Values from experiment

- NiO (photoconductivity gap, also from photoelectron and inverse photoelectron spectroscopy, photoconductivity): band gap (measured) 4.0 eV